- TlCu7Se4 (I4/m): unit cell (experimental) a = 10.448 Å, c = 3.968 Å
- Mn3O4 (I41/amd, hausmannite, 293 K): unit cell (experimental) a = 8.136 Å, c = 9.422 Å